Values from experiment

When Re (P63/mmc, hcp) is measured, the Debye temperature is 416 K. Researchers measured Cu (approximate, rounded value) and found that its Debye temperature is 320 K. Researchers measured Ta and found that its Debye temperature is 247 K. When Ta (effective value at T near half the Debye temperature, calorimetric) is measured, the Debye temperature is 230 K. Researchers measured W (bcc, elastic, 0 K) and found that its Debye temperature is 384 K. When Cs (Debye fit near T = 0.3 theta, calorimetric) is measured, the Debye temperature is 45 K. When LaSi2 (I41/amd, polycrystal, ThSi2 type, Grüneisen-Bloch fit, 1.2-300 K, resistivity) is measured, the Debye temperature is 425 K. When Al2O3 is measured, the Debye temperature is 1050 K. When Mo (calorimetric) is measured, the Debye temperature is 379 K. Researchers measured Ga (Debye curve fitted where Cm = half of 3R, calorimetric) and found that its Debye temperature is 240 K. When La (fit at T near theta/2, calorimetric) is measured, the Debye temperature is 130 K. When Ag (from low-temperature elastic data, elastic) is measured, the Debye temperature is 235 K. Researchers measured C (diamond, from low-temperature T^3 law, calorimetric) and found that its Debye temperature is 2230 K. When Ni (fcc, at T near the Debye temperature, diffraction) is measured, the Debye temperature is 400 K. When Si (Fd-3m, diamond, from room-temperature Debye-Waller B-factor, diffraction) is measured, the Debye temperature is 530 K. Researchers measured Na (Im-3m, bcc, from zero-point energy of measured phonon spectrum, not from specific heat, 90 K) and found that its Debye temperature is 163 K. When Nd (P63/mmc, α, double c.p.h., 0 K) is measured, the Debye temperature is 159 K. When CrB2 is measured, the Debye temperature is 726 K. When Bi (low-temperature value, T < theta/100, calorimetric) is measured, the Debye temperature is 119 K. When Ru (from data between one third of the Debye temperature and the Debye temperature, resistivity) is measured, the Debye temperature is 426 K. Researchers measured Ho (approximate value) and found that its Debye temperature is 162 K. When H2 (hex) is measured, the Debye temperature is 110 K. When LaAl2 (Fd-3m, cubic Laves) is measured, the Debye temperature is 374 K. When La1.85Sr0.15CuO4 (nominal oxygen content, calorimetric) is measured, the Debye temperature is 450 K. Researchers measured Hf (specific heat is anomalous, calorimetric) and found that its Debye temperature is 213 K. Researchers measured P (red, 0 K) and found that its Debye temperature is 325 K. Researchers measured Sb (approximate value) and found that its Debye temperature is 210 K. Researchers measured Au (Debye fit near T/theta = 0.3, calorimetric) and found that its Debye temperature is 180 K. When NaBr (elastic) is measured, the Debye temperature is 211 K. When Pb (mean value fitted over the temperature range, calorimetric, 14 to 573 K) is measured, the Debye temperature is 88 K. Researchers measured CaCO3 (R-3c, calcite, Hill average from single-crystal elastic constants, elastic, 298 K) and found that its Debye temperature is 499 K. When Si (Fd-3m, diamond, low-temperature limit, calorimetric) is measured, the Debye temperature is 645 K.